Values from experiment

Experiment gives PbSO4 a heat of fusion of 40.16 kJ/mol.

Experiments find that Sr has a heat of fusion of 7.4 kJ/mol.

Experiments find that Na2SiO3 has a heat of fusion of 51.8 kJ/mol.

Experiment gives Cu a heat of fusion of 13.2 kJ/mol.

Experiments find that Pb has a heat of fusion of 5.116 kJ/mol.

Experiment gives SrBr2 a heat of fusion of 10.1 kJ/mol.

Experiments find that BeI2 has a heat of fusion of 21 kJ/mol.

Experiment gives NaOH a heat of fusion of 6.4 kJ/mol.

Experiments find that Pr has a heat of fusion of 6.89 kJ/mol.

Experiment gives Sm a heat of fusion of 8.786 kJ/mol.

Experiments find that NbO has a heat of fusion of 85 kJ/mol.

Experiment gives Cs2SO4 a heat of fusion of 40.2 kJ/mol.

Experiments find that NbF5 has a heat of fusion of 12 kJ/mol.

Experiment gives Re a heat of fusion of 33.229 kJ/mol.

Experiments find that COS has a heat of fusion of 4.725 kJ/mol.

Experiments find that K has a heat of fusion of 2.351 kJ/mol.

Experiment gives TaF5 (monoclinic) a heat of fusion of 12.6 kJ/mol.

Experiment gives AlI3 a heat of fusion of 16.3 kJ/mol.

Experiment gives N2H4(HCl) (solid) a heat of fusion of 15 kJ/mol.

Experiment gives B10H14 a heat of fusion of 22 kJ/mol.

Experiment gives Li a heat of fusion of 3 kJ/mol.

Experiments find that Dy has a heat of fusion of 10.8 kJ/mol.

Experiments find that FeS (troilite) has a heat of fusion of 31.46 kJ/mol.

Experiment gives S (β, monoclinic) a heat of fusion of 1.72 kJ/mol.